Experimental results

Task: give the experimental result for BaF2.
Answer: electronic permittivity 2.2

Task: give the experimental result for NaBr (square of refractive index).
Answer: electronic permittivity 2.6

Task: give the experimental result for CdCr2Se4 (79 K).
Answer: electronic permittivity 9

Q: What electronic permittivity has been measured for Sc2O3 (from n squared)?
A: 4.